Values from experiment

When HfO2 (ceramic, monoclinic, tracer diffusion, impurity-containing ceramic, for O) is measured, the activation energy of diffusion is 0.48 eV.

Researchers measured Fe (bcc, for Fe) and found that its activation energy of diffusion is 2.5 eV.

When Si (amorphous, trap-limited, long annealing time limit, for K) is measured, the activation energy of diffusion is 3.2 eV.

Researchers measured Cu (for Al) and found that its activation energy of diffusion is 1.7 eV.

When CsI (for Cs, 593 to 823 K) is measured, the activation energy of diffusion is 1.5 eV.

When FeO (polycrystal, for Fe, 970 to 1270 K) is measured, the activation energy of diffusion is 1.3 eV.

Researchers measured Si (intrinsic (low dopant concentration), for P) and found that its activation energy of diffusion is 3.7 eV.

Researchers measured KCl (intrinsic range, single-vacancy part (vacancy-pair contribution subtracted), for Cl) and found that its activation energy of diffusion is 2.1 eV.

Researchers measured Al (mono-vacancy contribution only, di-vacancy part separated, for Al) and found that its activation energy of diffusion is 1.3 eV.

When Fe (α, for Fe) is measured, the activation energy of diffusion is 2.6 eV.

When Ag (for Ag) is measured, the activation energy of diffusion is 1.9 eV.

When Cu (dilute impurity, for Ga) is measured, the activation energy of diffusion is 2 eV.

Researchers measured Pt (Fm-3m, fcc, lattice self-diffusion, for Pt) and found that its activation energy of diffusion is 3 eV.

Researchers measured Lu (hcp, dilute limit, for D) and found that its activation energy of diffusion is 0.63 eV.

When GaAs (interstitial diffusion, for Cu) is measured, the activation energy of diffusion is 0.53 eV.

When Ta (bulk self-diffusion, for Ta) is measured, the activation energy of diffusion is 4.3 eV.

When Th (for N) is measured, the activation energy of diffusion is 0.98 eV.

When Ag (for Ag, 998 to 1223 K) is measured, the activation energy of diffusion is 2 eV.

Researchers measured Si (interstitial-limited, for Au, 973 to 1573 K) and found that its activation energy of diffusion is 0.39 eV.

Researchers measured CdS (Cd-rich crystals, at constant Cd pressure, for Cd, 973 to 1173 K) and found that its activation energy of diffusion is 1.3 eV.

Researchers measured Si (low dopant concentration, for As) and found that its activation energy of diffusion is 4.2 eV.

When Si (for Ge) is measured, the activation energy of diffusion is 5.3 eV.

Researchers measured Ti (β, for O, 1173 to 1673 K) and found that its activation energy of diffusion is 1.6 eV.

When Si (interstitial diffusion, for Au) is measured, the activation energy of diffusion is 0.39 eV.

When InSb (for Zn) is measured, the activation energy of diffusion is 0.7 eV.

Researchers measured SiO2 (amorphous, for B) and found that its activation energy of diffusion is 4.1 eV.

When Si (for Al, 1323 to 1723 K) is measured, the activation energy of diffusion is 3.3 eV.

Researchers measured NaCl (heavily Ca-doped, mainly vacancy-pair diffusion, single-exponential fit, for Cl) and found that its activation energy of diffusion is 2.4 eV.

Researchers measured Mo (Im-3m, bcc, second term of two-exponential fit, for Mo, 1363 to 2723 K) and found that its activation energy of diffusion is 5.7 eV.

Researchers measured Fe (fcc, for H) and found that its activation energy of diffusion is 0.45 eV.

When CaMgSi2O6 (diopside, QFM oxygen buffer, for Ce, in the basal plane) is measured, the activation energy of diffusion is 4.8 eV.

When Cu2Te (α, for Ag) is measured, the activation energy of diffusion is 0.9 eV.